ZnGaTe₂ is a semiconductor. Its bandgap is 1.2 eV. Take the bandgap of Cu₂ZnGeS₄ (orthorhombic) to be about 2.1 eV. The accepted value for the bandgap of zinc indium selenide (ZnIn₂Se₄) is around 1.82 eV. Zinc monoantimonide is characterized by a bandgap of 0.56 eV.